Laboratory data

formula	bulk modulus (measured) [GPa]
Nb (polycrystal, 298 K)	164
TeO2 (tetragonal, isothermal, Hill average from single-crystal constants, 293 K)	44
CaSO4 (anhydrite)	56
Cu2O (Cu2O type, adiabatic, Hill average from single-crystal elastic constants)	112
Mg2SiO4 (Pnma, forsterite, 300 K)	125
Zn (hexagonal, Reuss value from single-crystal elastic constants, 400 K)	60
MnS (alabandite, isothermal)	81
Ga (isothermal)	57
LiCl	32
NbC	296
CaGeO3 (wollastonite)	82
Ca3Al2Si3O12 (grossular, adiabatic, 298 K)	170
CsI (Pm-3m, B2)	11
Mg0.98Fe1.02SiO4 (Fd-3m, ringwoodite, adiabatic, hydrous with 0.70 wt% H2O, K' fixed at 4)	188
NaCl (from single-crystal elastic constants, 300 K)	25
Al2O3 (isothermal, 300 K)	252
H2O (ice VII/VIII, Birch-Murnaghan, extrapolated to zero pressure, 300 K)	20
FeS2 (pyrite, adiabatic, 298 K)	143
LiF (isothermal)	66
Fe0.866Si0.134 (ε (hcp), high-pressure phase, extrapolated to zero pressure, derivative assumed 4)	188
DyMnO3 (Pnma, orthorhombic, Birch-Murnaghan fit, K0' free, 298 K)	192
Nb2AlC (MAX phase)	209
Mg2SiO4 (Imma, wadsleyite, isothermal, 298 K)	172
Al2O3 (R-3c, polycrystal, corundum, adiabatic, polycrystalline average, 298 K)	254